Values from experiment

In the laboratory, GaAs (direct, high-purity, magneto-optical, 295 K) shows a band gap of 1.43 eV.